Values from experiment

formula & method & density [g/cm³] \\
\hline
H2SeO4 (printed as specific gravity, 288 K) & experiment & 2.95 \\
Sr(PO3)2 (amorphous) & experiment & 3.2 \\
Al2O3 (R-3c, corundum) & experiment & 4.03 \\
Si3N4 (P63/m, β, calculated from lattice constants) & experiment & 3.187 \\
ZrC & experiment & 6.5 \\
Be (polycrystal, fine grain) & experiment & 1.8 \\
BaHBr (P4/nmm, PbClF type, 298 K) & experiment & 4.73 \\
WV2O6 (P42/mnm, powder, trirutile) & experiment & 6.64 \\